Laboratory data

Zn2(PO4)(OH) (tarbuttite) by measurement -> unit cell a = 5.499 Å, b = 5.654 Å, c = 6.465 Å
Ta5Si3 (I4/mcm, α, Cr5B3 type) by measurement -> unit cell a = 6.516 Å, c = 11.873 Å
WOCl3 (powder, NbOCl3 type, tetragonal cell) by measurement -> unit cell a = 10.7 Å, c = 3.8 Å
CeCoGe3 (I4mm, BaNiSn3 type) by measurement -> unit cell c = 9.829 Å
CaNaAlSi2O7 (P-421m, melilite structure) by measurement -> unit cell a = 7.63 Å, c = 5.05 Å
Ca14Si24O58(OH)8(H2O)2 (truscottite, natural specimen) by measurement -> unit cell a = 9.72 Å, c = 18.71 Å
Ni0.589P0.096Sn0.315 (P63/mmc, Ni3Sn2 HT, InNi2 type, annealed at 850 C, composition by EPMA) by measurement -> unit cell a = 3.97 Å, c = 5.182 Å
LiH (Fm-3m, NaCl type, 6Li isotope, 300 K) by measurement -> unit cell a = 4.085 Å
CoSn1.5Se1.5 (skutterudite, pseudocubic cell) by measurement -> unit cell a = 8.726 Å
PrNi2B2C (I4/mmm, 298 K) by measurement -> unit cell c = 9.999 Å
Co(NH3)6SO4Br (J1_1 type) by measurement -> unit cell a = 10.53 Å
RbPbBi3S6 (hexagonal) by measurement -> unit cell a = 4.099 Å, c = 23.73 Å
PuGe2 (I41/amd, ThSi2 type, along a) by measurement -> unit cell a = 4.102 Å
Ge4S6Br4 (triclinic) by measurement -> unit cell b = 9.934 Å
NH4Br (Pm-3m, CsCl type (B2)) by measurement -> unit cell a = 4.055 Å
PuH2.26 (cubic, 300 K) by measurement -> unit cell a = 5.356 Å